{"formula": "Fe0.5Pt0.5 (polycrystal, for Pt, 1053 to 1693 K)", "source": "lab-measured", "activation energy of diffusion [kcal/mol]": 69.8}